[measured] CsAu (s-like valence band): valence band width = 2.6 eV
[measured] Al ((001) face, occupied band, bottom relative to Fermi energy): valence band width = 10.6 eV
[measured] Ar (Fm-3m, fcc): valence band width = 1.7 eV
[measured] LiBr: valence band width = 4.8 eV
[measured] KI: valence band width = 2.8 eV
[measured] InP (valence band maximum to lowest Γ6 state, 298 K): valence band width = 11 eV
[measured] Ne (solid, 4.2 K): valence band width = 1.3 eV
[measured] Ar (solid): valence band width = 1.7 eV
[measured] NaCl: valence band width = 1.8 eV
[measured] Ga2O3 (C2/m, β, approximate total width, UHV-cleaved surface): valence band width = 8 eV
[measured] GaSb: valence band width = 11.64 eV
[measured] Li (occupied s band): valence band width = 3 eV
[measured] Ne (solid): valence band width = 1.3 eV
[measured] Ge (Γ1 below valence band top): valence band width = 12.8 eV
[measured] C (diamond): valence band width = 24.2 eV